Reported measurements

compound	refractive index (experimental)
C (Fd-3m, diamond)	2.39
Nd(NO3)3 (at 589 nm)	1.605
CsBr	1.7
InSb (at 7300 nm)	4.2
Ca2Nb2O7 (monoclinic 2, middle principal value)	2.16
KNbO3 (at 632.8 nm, orthorhombic, along b, 298 K)	2.3291
K4Cd2(SO4)4(H2O)3 (at 589 nm, middle principal value)	1.51
MgF2 (film, average over film preparations)	1.38
SiO2 (amorphous, at 588 nm, fused quartz, Homosil/Herasil/Infrasil)	1.4586
LaF3 (film, at 2000 nm)	1.57
Dy2(SO4)3(H2O)8 (at 589 nm, greatest principal value)	1.55
Zn2(AsO4)(OH) (at 589 nm, adamite, natural, Laurium, Greece, greatest principal value)	1.758
Cs2Cu(SO4)2(H2O)6 (at 656 nm, greatest principal value)	1.5126
NaNO2 (at 532.5 nm, greatest principal value)	1.6643
Ge3N4 (film)	2.06
AgI	2.2
BaTiSi3O9 (at 589 nm, benitoite, birefringent, single value)	1.76
Sb2O3 (powder, at 589 nm, cubic, average index)	2.09
As20Se80 (amorphous, at 10200 nm)	2.5664
HgS (at 589.3 nm, cinnabar, in the basal plane)	2.94
Si3N4 (amorphous, film, nominally stoichiometric)	2.05
KNbO3 (n1, along a)	2.28
ZnO (P63mc, at 600 nm, wurtzite, in the basal plane)	1.999
CuSO4(H2O)5 (at 589 nm, chalcanthite, greatest principal value)	1.543
TiO2 (at 10600 nm, 298 K)	1.1
Na2Fe(SO4)2(OH)(H2O) (at 589 nm, metasideronatrite, least principal value)	1.543
Nd(Ag(CN)2)3(H2O)3 (at 589 nm, greatest principal value)	1.718
Zn3(PO4)2(H2O)4 (Pnma, at 589 nm, hopeite, Rhodesia, small 2V, least principal value)	1.574
NaI (Tl-doped scintillator)	1.775
PbS (at 1200 nm)	4.3
PbMoO4 (at 671 nm, wulfenite, tetragonal)	2.402
(K2S5O6)3(H2O)2 (at 589 nm, least principal value)	1.57